Experimental results

formula	diffusion prefactor D0 (measured) [cm²/s]
Al (0.015 at% Be, for Be, 773 to 908 K)	52